Reported measurements

[lab-measured] TeO2 (paratellurite, calculated from X-ray cell): density = 6.017 g/cm³
[lab-measured] Ca4Pb6Si6O21Cl2 (nasonite): density = 5.63 g/cm³